Reported measurements

As measured, Si (acceptor, ionisation energy, for In) is found to have a defect level above the valence band of 155 meV. As measured, InP (acceptor, on P site, for Ge, 2 K) is found to have a defect level above the valence band of 210 meV. SiC (4H, acceptor, shallower of two levels, for Al) was studied experimentally, and its defect level above the valence band equals 195 meV. ZnS (acceptor, for Ag) was studied experimentally, and its defect level above the valence band equals 720 meV. GaP (acceptor, Si on P site, for Si) was studied experimentally, and its defect level above the valence band equals 204 meV. As measured, Ge (neutral double acceptor, for Be) is found to have a defect level above the valence band of 24.8 meV. As measured, CdTe (hole trap depth, nearest-neighbour associate, for Cd vacancy-Cl(Te) associate) is found to have a defect level above the valence band of 137 meV. InP (acceptor, for Hg, 6 K) was studied experimentally, and its defect level above the valence band equals 98 meV. GaAs (shallow acceptor, for Si, 20 K) was studied experimentally, and its defect level above the valence band equals 34.8 meV. As measured, GaAs (acceptor, approximate, for Mn) is found to have a defect level above the valence band of 110 meV. As measured, GaAs (acceptor activation energy, in p-type layer converted by annealing in hydrogen, for Mn) is found to have a defect level above the valence band of 98 meV. As measured, SiC (R3m, 15R, acceptor, second hexagonal site, for Al) is found to have a defect level above the valence band of 206 meV.